ZnO (film, mean barrier of Gaussian-distributed barrier heights, extrapolated to 0 K, with Pd) by measurement -> Schottky barrier for electrons 1.1 eV
Si (n-type, with Ni) by measurement -> Schottky barrier for electrons 0.61 eV
Si ((100) face, n-type, with Ir2Si3) by measurement -> Schottky barrier for electrons 0.85 eV
GaAs ((110) face, n-type, UHV-cleaved, as deposited, with Al, 298 K) by measurement -> Schottky barrier for electrons 0.83 eV
Ba0.7Sr0.3TiO3 (film, 185 nm film in Pt/BST/Pt capacitor, high field, with Pt) by measurement -> Schottky barrier for electrons 0.8 eV
Si ((111) face, clean cleaved surface, with Al) by measurement -> Schottky barrier for electrons 0.61 eV
Si ((111) face, n-type, chemically prepared surface with residual oxide, after aging, with Cu) by measurement -> Schottky barrier for electrons 0.69 eV
ZnO ((0001) face, O-terminated, n-type, with Pd) by measurement -> Schottky barrier for electrons 0.73 eV
GaAs ((001) face, laterally homogeneous, image-force corrected, with Au) by measurement -> Schottky barrier for electrons 0.94 eV
Si (n-type Si, polycrystalline metal, with ErSi2) by measurement -> Schottky barrier for electrons 0.39 eV
CuInSe2 (n-type, with Au) by measurement -> Schottky barrier for electrons 0.5 eV
SrTiO3 (n-type, in air, with Pt) by measurement -> Schottky barrier for electrons 0.6 eV
GaAs ((110) face, n-type, air-exposed surface, as deposited, with Al, 298 K) by measurement -> Schottky barrier for electrons 0.76 eV
GaN (n-type, apparent barrier, ideality factor 1.88, with Pt, 100 K) by measurement -> Schottky barrier for electrons 0.44 eV
Si (n-type, with W) by measurement -> Schottky barrier for electrons 0.67 eV
CdTe (n-type; average where reported values spread, with Bi, 300 K) by measurement -> Schottky barrier for electrons 0.78 eV
GaAs ((100) face, n-type, with Ni) by measurement -> Schottky barrier for electrons 0.77 eV
GaN (film, 8e+16 carriers per cm³, effective barrier, average, approximate, conventional HCl/buffered HF clean, interfacial native oxide, with Pt) by measurement -> Schottky barrier for electrons 0.99 eV
SiO2 (amorphous, film, metal Fermi level to SiO2 conduction band edge, with Al) by measurement -> Schottky barrier for electrons 3.2 eV
GaAs ((110) face, n-type, clean surface, with Ag) by measurement -> Schottky barrier for electrons 0.82 eV
SiC (P63mc, (000-1) face, 6H, n-type, C-face, as-deposited contact, with Ni) by measurement -> Schottky barrier for electrons 1.59 eV
GaAs (n-type FET gate junction, barrier taken as V_B/n in fit with ideality factor n, with Al, 300 K) by measurement -> Schottky barrier for electrons 0.796 eV
ZnSe (n-type; average where reported values spread, with Ag, 300 K) by measurement -> Schottky barrier for electrons 1.21 eV
SiC (P63mc, 4H, Si-face, hydrogen-terminated before metallization, with Ti) by measurement -> Schottky barrier for electrons 0.95 eV